Measured properties

When Bi (rhombohedral, 298 K) is measured, the standard entropy is 56.9 J/(mol K).
Researchers measured InAs (cubic) and found that its standard entropy is 76 J/(mol K).
When LiNO2 (298 K) is measured, the standard entropy is 96 J/(mol K).
Researchers measured MnSO4 (298 K) and found that its standard entropy is 112.13 J/(mol K).
Researchers measured CuBr (298 K) and found that its standard entropy is 96.07 J/(mol K).
Researchers measured ZnSO4(H2O)6 (C2/c, 298 K) and found that its standard entropy is 355.9 J/(mol K).
When Zn(OH)2 (beta, 298 K) is measured, the standard entropy is 81.2 J/(mol K).
Researchers measured KAlSi3O8 (microcline, 298.15 K) and found that its standard entropy is 214.15 J/(mol K).
Researchers measured Cr (cubic) and found that its standard entropy is 24 J/(mol K).
When ReCl3 (hexagonal, 298 K) is measured, the standard entropy is 123.8 J/(mol K).
Researchers measured UAs (298 K) and found that its standard entropy is 97.4 J/(mol K).
Researchers measured NaBO2 (hexagonal, 298 K) and found that its standard entropy is 73.5 J/(mol K).